| formula | density [g/cm³], lab-measured |
|---|---|
| Cr2(SO4)3 | 3.1 |
| Mn3Al2(SiO4)3 (Ia-3d, garnet (spessartite), natural mineral, specific gravity) | 4.18 |
| Y (P63/mmc, hcp, uncertain, 298 K) | 4.4 |
| Mn4Si7 (P-4c2, tetragonal Mn4Si7 type) | 5.186 |
| AgCl | 5.57 |
| Cs3GdBr6 | 4.14 |
| Al (773.2 K) | 2.5937 |
| Fe0.937Si0.063 (grain-oriented, 3.25 wt% Si) | 7.67 |